Reported measurements

[lab-measured] K2CsSb (cubic, p-type): band gap = 1.0 eV